Laboratory data

[measured] C (Fd-3m, diamond, type II, accuracy about 10%, 573 K): elastic constant C11 = 1100 GPa
[measured] Y3Al5O12 (298 K): elastic constant C11 = 334 GPa
[measured] Ti (P63/mmc, α, hexagonal close-packed, adiabatic, 298 K): elastic constant C11 = 162.4 GPa
[measured] Al (extrapolated to 0 K, 0 K): elastic constant C11 = 118 GPa
[measured] Ti (73 K): elastic constant C11 = 174.9 GPa
[measured] Cd (adiabatic, 298 K): elastic constant C11 = 115.2 GPa
[measured] Sb (295 K): elastic constant C11 = 101.3 GPa
[measured] Hf (P63/mmc, hcp, 298 K): elastic constant C11 = 181.1 GPa
[measured] Al2O3 (sapphire, synthetic, 293 K): elastic constant C11 = 496.8 GPa
[measured] PbF2 (Fm-3m, CaF2 type, 298 K): elastic constant C11 = 93.4 GPa
[measured] RbI (Fm-3m, NaCl type, 298 K): elastic constant C11 = 25.73 GPa
[measured] Ca5(PO4)3F (P63/m, fluorapatite): elastic constant C11 = 143.4 GPa
[measured] KBr (298 K): elastic constant C11 = 34.9 GPa
[measured] AlSb (300 K): elastic constant C11 = 87.7 GPa
[measured] Fe (α, 298 K): elastic constant C11 = 230 GPa
[measured] Al (180 K): elastic constant C11 = 111.08 GPa
[measured] MnO (Fm-3m, rocksalt, 296 K): elastic constant C11 = 222 GPa
[measured] Au (fcc): elastic constant C11 = 185 GPa
[measured] GaN (P63mc, wurtzite, bulk): elastic constant C11 = 390 GPa
[measured] KCl (300 K): elastic constant C11 = 40.64 GPa
[measured] Al (adiabatic, 223 K): elastic constant C11 = 110.12 GPa
[measured] Bi (adiabatic, 301 K): elastic constant C11 = 63.5 GPa
[measured] Cu0.892Al0.108 (α, adiabatic, 298 K): elastic constant C11 = 162 GPa
[measured] HgIn2Te4 (I-42m, defect stannite): elastic constant C11 = 43.1 GPa